| compound | refractive index, measured |
|---|---|
| HNa2PO4(H2O)8 (at 589 nm, middle principal value) | 1.457 |
| Si (at 10270 nm, 202 K) | 3.4008 |
| Ca2ThSi8O20 (amorphous, at 589 nm, ekanite, metamict natural mineral) | 1.6 |
| Mg2(PO4)(OH)(H2O)3 (at 589 nm, kovdorskite, single value given for monoclinic crystal) | 1.542 |